| composition | magnetic order, measured |
|---|---|
| NdRh4B4 (P42/nmc, CeCo4B4 type) | antiferromagnetic |
| CrN (orthorhombic) | antiferromagnetic |
| MnO (ferromagnetic (111) planes, alternating NSNS) | antiferromagnetic |
| Gd2Ni2Mg | antiferromagnetic |
| ErTiO3 (powder, colinear, R and Ti moments antiparallel along [001]) | ferrimagnetic |
| CoTiSn (F-43m, C1_b half-Heusler) | ferromagnetic |
| U(Co0.25Ni0.75)2Ge2 (P4/nmm, CaBe2Ge2 type) | antiferromagnetic |
| Fe3BO6 (canted spins, weak ferromagnetism) | antiferromagnetic |